Reported measurements

formula & method & linear thermal expansion coefficient [10⁻⁶/K] \\
\hline
CdSiP2 (I-42d, along c, 300 to 570 K) & experiment & 0 \\
Al2O3 (α, 293 K) & experiment & 5.4 \\
Al (commercial purity (2S), 293 to 373 K) & experiment & 23.8 \\
Al2O3 (R-3c, corundum, from polynomial fit to data, along c, 273 K) & experiment & 6.23 \\
Al2O3 (R-3c, ceramic, corundum) & experiment & 7.4 \\
Ag (99.95 wt% min purity) & experiment & 19.1 \\
Fe (average value) & experiment & 11.8 \\
TlBr (Pm-3m, CsCl type) & experiment & 57 \\
Zn (P63/mmc, hcp, along c, 273 to 373 K) & experiment & 61.5 \\
La2NiO4 (Ruddlesden-Popper, oxygen excess, O4+delta) & experiment & 13 \\
Os (313 K) & experiment & 5.7 \\
Mg (P63/mmc, hcp, in the basal plane, 293 to 373 K) & experiment & 25.6 \\
Ca0.8Sr0.2Zr4P6O24 (ceramic, undried, sintered twice at 1773 K, 293 to 1073 K) & experiment & 0.46 \\
Ti5Si3 (hexagonal, in the basal plane, 298 to 1273 K) & experiment & 7 \\
Al2O3 (ceramic, 99.5% purity, dense, 298 to 473 K) & experiment & 6.9 \\
ZrSiO4 (I41/amd, zircon, in the basal plane) & experiment & 2.23 \\
Al2O3 (ceramic, 99.7% pure, density 3.9 g/cm3) & experiment & 7 \\
NaI (Tl-doped) & experiment & 47.4 \\
KMg3(Si3Al)O10F2 (C2/m, fluor-phlogopite, mean, above 400 C, along a*) & experiment & 6.7 \\
LuBO3 (calcite, along c) & experiment & 13 \\
BeO (ceramic, semi-sintered, 3-7% porosity, up to about 1400 C) & experiment & 9.5 \\
Cr (243 K) & experiment & 5.97 \\
Mg2Al4Si5O18 (powder, cordierite, mean over range, relatively pure natural mineral prefired at 1100 C, 293 to 373 K) & experiment & 0.6 \\
SrTiO3 (perovskite) & experiment & 7.9 \\